By experiment, one obtains for Mn2Hg5 a unit cell of a = 9.76 Å, c = 3 Å.
By experiment, one obtains for KB5O8(H2O)4 a unit cell of a = 11.07 Å, b = 11.18 Å, c = 9.04 Å.